Values from experiment

TlF | measured | heat of fusion 13.87 kJ/mol
CsCl (β) | measured | heat of fusion 20.04 kJ/mol
Na2S2O7 | measured | heat of fusion 41.7 kJ/mol
Rb3NdI6 | measured | heat of fusion 39.2 kJ/mol
Ba (bcc) | measured | heat of fusion 7.75 kJ/mol
LaF3 | measured | heat of fusion 55.87 kJ/mol
FeO | measured | heat of fusion 31.34 kJ/mol
Ga | measured | heat of fusion 5.585 kJ/mol
Na2CO3(H2O)10 (incongruent melting) | measured | heat of fusion 72 kJ/mol
AlSb | measured | heat of fusion 81.8 kJ/mol
XeF2 (solid, at triple point) | measured | heat of fusion 16.8 kJ/mol
BeF2 | measured | heat of fusion 4.8 kJ/mol
Pb (Fm-3m, fcc) | measured | heat of fusion 4.8 kJ/mol
SnI2 | measured | heat of fusion 18.8 kJ/mol
LiBr | measured | heat of fusion 17.7 kJ/mol
NaCl | measured | heat of fusion 28.66 kJ/mol
Ba3(PO4)2 (trigonal) | measured | heat of fusion 77.82 kJ/mol
SnBr2 | measured | heat of fusion 17.1 kJ/mol
Cu2Cd3 | measured | heat of fusion 48.1 kJ/mol
Ni | measured | heat of fusion 17.87 kJ/mol
P | measured | heat of fusion 0.657 kJ/mol
CaO | measured | heat of fusion 75.3 kJ/mol
NaAlSi3O8 (albite, natural albite, 1378 K) | measured | heat of fusion 68.2 kJ/mol
Cu0.893Ge0.107 (α(Cu) solid solution) | measured | heat of fusion 9.418 kJ/mol
AsF5 | measured | heat of fusion 11.46 kJ/mol
Mo | measured | heat of fusion 36 kJ/mol
Li (cubic) | measured | heat of fusion 3 kJ/mol
Zn | measured | heat of fusion 6.673 kJ/mol
AuCd | measured | heat of fusion 18 kJ/mol
Au | measured | heat of fusion 12.76 kJ/mol
KCaCl3 | measured | heat of fusion 41.8 kJ/mol
TiO2 | measured | heat of fusion 64.9 kJ/mol